- YBa2Cu3O7 (film, oxygen content 7-delta, laser-ablated film on LaAlO3): superconducting temperature (experimental) 86 K